{"formula": "BiCl (298 K)", "source": "measured", "formation enthalpy [kJ/mol]": -131}
{"formula": "CaS (Fm-3m, B1, 298 K)", "source": "measured", "formation enthalpy [kJ/mol]": -478.3}
{"formula": "UO2FOH(H2O)2 (298.15 K)", "source": "measured", "formation enthalpy [kJ/mol]": -2190}
{"formula": "CdSe (298 K)", "source": "measured", "formation enthalpy [kJ/mol]": -136.1}